Measured properties

According to lab measurements, ErRh1.1Sn3.6 (relative to CaSnO3, Sn(2) site, for Sn, 77 K) has an isomer shift of 2.15 mm/s.

In the laboratory, YBa2(Cu0.95Fe0.05)3O7 (powder, relative to Fe metal; doublet B; similar for all Fe and oxygen contents, oxygen content nominal, for Fe) shows an isomer shift of -0.09 mm/s.

In the laboratory, K3NpO2F5 (relative to NpO2, for Np) shows an isomer shift of -46 mm/s.

According to lab measurements, Fe80P13C7 (amorphous, against pure iron, mean, as-quenched, for Fe, 298 K) has an isomer shift of 0.2 mm/s.